Measured properties

NaTi2Al5O12 | measured | unit cell a = 9.08 Å, b = 15.519 Å, c = 2.919 Å
Ni10P3Sn5 (T3, triclinic Ni10P3Sn5 type) | measured | unit cell c = 10.238 Å
EuB5.95C0.05 (Pm-3m, powder, CaB6 type) | measured | unit cell a = 4.17 Å
Mo2Re4S8 | measured | unit cell a = 9.34 Å, c = 10.42 Å
Li8AmO6 (R-3, Li8SnO6 type) | measured | unit cell a = 5.62 Å, c = 15.96 Å
NiP (NiP type, annealed at 880 C, multiphase sample) | measured | unit cell b = 4.884 Å
Zn0.9201Mn0.0799S (F-43m, zincblende, annealed at 750 C) | measured | unit cell a = 5.424 Å
La3Se4 (I-43d, Th3P4 type) | measured | unit cell a = 9.048 Å
Ni57.2P1.3Sn41.6 (P63/mmc, InNi2 type, Ni3Sn2 HT, composition from EDX/WDS, annealed at 700 °C, in multiphase sample) | measured | unit cell a = 4.069 Å, c = 5.157 Å
Cu2FeGeS4 (tetragonal) | measured | unit cell a = 5.325 Å
SrGa2S4 (orthorhombic) | measured | unit cell a = 20.932 Å, b = 20.549 Å, c = 12.227 Å
S (rhombohedral) | measured | unit cell a = 10.9 Å, c = 4.26 Å
CdHg | measured | unit cell a = 5.57 Å, c = 2.89 Å
Au0.96In0.04 (powder, quenched solid solution, annealed powder, 293 K) | measured | unit cell a = 4.089 Å
Ge(TeO3)2 (monoclinic) | measured | unit cell a = 5.22 Å, b = 6.973 Å, c = 7.325 Å
MnFe2O4 | measured | unit cell a = 8.5 Å